| Crystal | Eg (eV) |
|---|---|
| Zr₃Tl | 0 |
| Zr₃Bi | 0 |